Experimental results

K0.475Na0.475Li0.05Nb0.95Ta0.05O3 (ceramic, perovskite, 298 K) by measurement -> static permittivity 570
RbF (Fm-3m, rock-salt) by measurement -> static permittivity 6.2
NaCl (at 1 kHz to 10 GHz, 298 K) by measurement -> static permittivity 5.9
Sb2S3 (in the basal plane) by measurement -> static permittivity 15
Al2O3 (R-3c, sapphire, microwave substrate value, along c) by measurement -> static permittivity 11.6
Be3Al2Si6O18 (beryl, in the basal plane, 298 K) by measurement -> static permittivity 7.02
KAlSi3O8 (orthoclase (adularia), radio frequencies, natural mineral, along a) by measurement -> static permittivity 5.55
CaSO4(H2O)2 (gypsum, at 1 MHz) by measurement -> static permittivity 6.39
CdS (P63mc, wurtzite, clamped, along c) by measurement -> static permittivity 9.25
Mn(NH4)2(SO4)2(H2O)6 (second principal value, monoclinic crystal) by measurement -> static permittivity 5.91
BeO (ceramic, at 1 MHz, ceramic of density 2.8 g/cm3) by measurement -> static permittivity 6.5
P (white, alpha-P4, 293 K) by measurement -> static permittivity 4.1
BaTiO3 (clamped, in the basal plane, 298 K) by measurement -> static permittivity 2200
Ca5NbTaTiO12 (ceramic, complex perovskite, at microwave frequency) by measurement -> static permittivity 43
C (Fd-3m, diamond, at 500-3000 Hz, 293 K) by measurement -> static permittivity 5.68
GaSb (labelled high frequency) by measurement -> static permittivity 15.7
GaAs by measurement -> static permittivity 12.3
Pb(Zr0.52Ti0.48)O3 (film, polycrystalline sputtered film on SiO2, nominal composition, 298 K) by measurement -> static permittivity 751
AgI (low temperature) by measurement -> static permittivity 7
Si3N4 (ceramic, at 6 GHz, cylindrical cavity, sintered ceramic, 298 K) by measurement -> static permittivity 8.12
Bi2(Zn0.3333Ta0.6667)2O7 (ceramic, at 1 MHz) by measurement -> static permittivity 67
Al2O3 (R-3c, ceramic, corundum, at 10 GHz, 99.9% pure, 15-45 um grains, 298 K) by measurement -> static permittivity 10.1
BaO (at 600 MHz, at 248 and 333 K) by measurement -> static permittivity 34
CaTiO3 (ceramic, perovskite, at microwave frequencies) by measurement -> static permittivity 162
BaNd2Ti5O14 (ceramic, microwave, about 5 GHz) by measurement -> static permittivity 83
Ba3La3Ti4NbO18 (ceramic, at microwave frequencies) by measurement -> static permittivity 47.4
NaBr (Fm-3m, B1, at 2 MHz) by measurement -> static permittivity 6.1
Al2O3 (α (sapphire), along a) by measurement -> static permittivity 9.4
Mg2Al4Si5O18 (ceramic, cordierite, microwave frequency, solid-state reaction, not fully dense) by measurement -> static permittivity 6.2
Ca16Li18Sm24Ti63O187 (ceramic, perovskite, microwave frequency) by measurement -> static permittivity 105
TiO2 (film) by measurement -> static permittivity 60
ZnO (hexagonal 6 mm, along c, 298 K) by measurement -> static permittivity 12.6